By experiment, one obtains for PbS (galena, white light (3050 K source), relative to pyrite 54.5%, 298 K) a reflectance of 43.2 %.

Measurements on Cu0.24Ni0.76 (at 589.3 nm, composition converted from 75 vol% Ni) yield a reflectance of 57.7 %.